Measured properties

Measurements on FeS2 (Pa-3, pyrite, 298 K) yield an elastic constant C44 of 105.4 GPa.
By experiment, one obtains for InAs (195 K) an elastic constant C44 of 39.95 GPa.
By experiment, one obtains for AlN (film, epitaxial film on sapphire) an elastic constant C44 of 118 GPa.
Measurements on Si (Fd-3m, diamond, 298 K) yield an elastic constant C44 of 79.8 GPa.
By experiment, one obtains for Al5SiO9.5 (mullite, 298 K) an elastic constant C44 of 111 GPa.
Measurements on Ba(NO2)2(H2O) yield an elastic constant C44 of 11.2 GPa.
By experiment, one obtains for SnTe (cubic, 300 K) an elastic constant C44 of 11.33 GPa.
Measurements on Ag (298 K) yield an elastic constant C44 of 45.5 GPa.
Measurements on NH4H2AsO4 (I-42d, 293 K) yield an elastic constant C44 of 6.69 GPa.
By experiment, one obtains for NaCl (Fm-3m, rocksalt, adiabatic, 200 K) an elastic constant C44 of 13.01 GPa.
By experiment, one obtains for Mg an elastic constant C44 of 17 GPa.
By experiment, one obtains for GaSb (F-43m, zincblende) an elastic constant C44 of 43.4 GPa.
Measurements on Ti yield an elastic constant C44 of 46.7 GPa.
Measurements on Ca3Al2Si3O12 (grossular garnet, 300 K) yield an elastic constant C44 of 102.9 GPa.
Measurements on Tl (hexagonal, adiabatic, 300 K) yield an elastic constant C44 of 7.26 GPa.
By experiment, one obtains for LiNbO3 (constant electric field) an elastic constant C44 of 60.523 GPa.